Experimental results

[measured] BaTiO3 (ceramic, poled, perpendicular to poling axis, unclamped, typical value): static permittivity = 1450
[measured] Sm2CoTiO6 (ceramic, at 10 GHz): static permittivity = 25.5
[measured] KBr: static permittivity = 4.66
[measured] Ga0.1Al0.9PO4 (free, at 1 kHz, along c): static permittivity = 5.75
[measured] Al2O3 (293 K): static permittivity = 10.3
[measured] NiNb2O6 (at 5-500 kHz, along b, 298 K): static permittivity = 23.8
[measured] Ce2(WO4)3 (ceramic, microwave frequency): static permittivity = 10.2
[measured] Ba3ZnTa2O9 (ceramic, with 1 mol% CaTiO3 added, microwave frequency): static permittivity = 30
[measured] Pb1.83Nb1.71Mg0.29O6.39 (pyrochlore, 298 K): static permittivity = 130
[measured] ZrO2: static permittivity = 17.5
[measured] CdS (hexagonal, point group 6mm, constant stress, in the basal plane): static permittivity = 9.35
[measured] BN (ceramic, hot-pressed, at 10 GHz, 773 K): static permittivity = 4.15